Laboratory data

Cu2Pb2(SeO4)(SeO3)(OH)4 (schmiederite, calculated from X-ray cell) | measured | density 5.63 g/cm³
Cu(ReO4)2(H2O)4 | measured | density 3.73 g/cm³
CsI (Tl-activated) | measured | density 4.5 g/cm³
(NH4)2Cr2O7 (288 to 298 K) | measured | density 2.15 g/cm³